Values from experiment

In the laboratory, Hg (solid, first of two listed values) shows a superconducting temperature of 4.15 K.

In the laboratory, Ti0.75Mo0.25 (Im-3m, bcc (β)) shows a superconducting temperature of 3.7 K.

According to lab measurements, Mo0.95Y0.05B2.5 (P6/mmm, AlB2 type) has a superconducting temperature of 8.6 K.

In the laboratory, Na2CsC60 (fcc, sample 2 of 2, nominal composition) shows a superconducting temperature of 14 K.

In the laboratory, KFe2As2 (approximate, just under this value) shows a superconducting temperature of 4 K.

According to lab measurements, Sr2CaCu2O6 (I4/mmm, maximum Tc) has a superconducting temperature of 70 K.

According to lab measurements, Zr65Cu35 (amorphous, liquid-quenched metallic glass) has a superconducting temperature of 2 K.

According to lab measurements, LiC2 (graphite intercalation compound) has a superconducting temperature of 1.9 K.